Experimental results

Experiments find that Cu (commercial-purity C1100) has a thermal conductivity of 400 W/(m K). Experiment gives ZrSiO4 (ceramic, zircon, sintered, 5-15% porosity, 1273 K) a thermal conductivity of 3.3 W/(m K). Experiment gives Y2O3 (ceramic, 773 K) a thermal conductivity of 8 W/(m K). Experiment gives ZrB2 (300 K) a thermal conductivity of 57.9 W/(m K). Experiment gives Tb (77 K) a thermal conductivity of 12 W/(m K). Experiment gives NiO (at theoretical density, 873 K) a thermal conductivity of 5.69 W/(m K). Experiments find that Fe (873 K) has a thermal conductivity of 41 W/(m K). Experiment gives GaN (approximate; semi-insulating ammonothermal, compensated, impurities about 2e18 cm-3, 298 K) a thermal conductivity of 230 W/(m K). Experiment gives MgF2 (329 K) a thermal conductivity of 14.6 W/(m K). Experiments find that ThO2 (373 K) has a thermal conductivity of 10.5 W/(m K). Experiments find that Cu (Fm-3m, fcc, 300 K) has a thermal conductivity of 401 W/(m K). Experiment gives Al (commercially pure, 293 K) a thermal conductivity of 210 W/(m K). Experiments find that SiO2 (α-quartz, in the basal plane, 273 K) has a thermal conductivity of 6.8 W/(m K). Experiments find that Co (highest-purity specimen, 300 K) has a thermal conductivity of 100 W/(m K). Experiment gives CaSO4 (anhydrite, orthorhombic, tensor component k33, 298 K) a thermal conductivity of 5.9 W/(m K). Experiment gives U (673 K) a thermal conductivity of 33.9 W/(m K).